Experimental results

- TlCl: cohesive energy (experimental) 121.7 kcal/mol
- W (heat of sublimation, 298 K): cohesive energy (experimental) 210 kcal/mol
- K (atomisation enthalpy at 300 K, 300 K): cohesive energy (experimental) 21 kcal/mol
- Si (enthalpy of formation of gaseous atoms): cohesive energy (experimental) 110 kcal/mol
- Fe (enthalpy of formation of gaseous atoms, 298 K): cohesive energy (experimental) 99.5 kcal/mol
- AgI: cohesive energy (experimental) 108 kcal/mol
- Zr (enthalpy of atomization at 298 K, 298 K): cohesive energy (experimental) 145.5 kcal/mol
- Te (heat of formation of gaseous atoms): cohesive energy (experimental) 47 kcal/mol
- Pb (molar heat of sublimation): cohesive energy (experimental) 46.34 kcal/mol
- ZnCl2 (atomization enthalpy, 298 K): cohesive energy (experimental) 188.6 kcal/mol
- Pt (sublimation energy): cohesive energy (experimental) 135 kcal/mol
- ZrC: cohesive energy (experimental) 360 kcal/mol